Values from experiment

## CdS (cubic)
Lab-measured results
unit cell: a = 5.83 Å

## Mg4Si6O15(OH)2(H2O)6 (sepiolite)
Lab-measured results
unit cell: c = 13.5 Å

## MnO (Fm-3m, room temperature or extrapolated to static limit)
Lab-measured results
unit cell: a = 4.44 Å

## GdH3 (P-3c1, HoH3 type)
Lab-measured results
unit cell: a = 6.47 Å, c = 6.72 Å

## ZrO2 (cubic)
Lab-measured results
unit cell: a = 5.08 Å

## NaCrS2 (R-3m, α-NaFeO2 type, hexagonal axes)
Lab-measured results
unit cell: a = 3.55 Å

## Pb10(CO3)6(OH)6O (plumbonacrite, natural mineral, formula uncertain)
Lab-measured results
unit cell: a = 9.07 Å

## Li0.8VOCl (powder, orthorhombic cell)
Lab-measured results
unit cell: a = 4.07 Å, b = 7.68 Å, c = 3.31 Å

## Cu2SiS3 (monoclinic)
Lab-measured results
unit cell: b = 11.23 Å

## KZn4Ga5Se12 (hexagonal axes)
Lab-measured results
unit cell: a = 14.02 Å, c = 9.52 Å

## C (P63/mmc, hexagonal diamond, extrapolated to ambient from high-pressure data)
Lab-measured results
unit cell: a = 2.51 Å, c = 4.17 Å

## Na2S (Fm-3m, anti-fluorite, 298 K)
Lab-measured results
unit cell: a = 6.54 Å

## NH2SO3H
Lab-measured results
unit cell: a = 8.06 Å, b = 8.05 Å, c = 9.22 Å

## LaFeO3 (perovskite, pseudo-cubic cell parameter)
Lab-measured results
unit cell: a = 3.93 Å

## LiI (Fm-3m, rock salt)
Lab-measured results
unit cell: a = 6.06 Å

## Na2Ni2TeO6
Lab-measured results
unit cell: a = 5.21 Å, c = 11.16 Å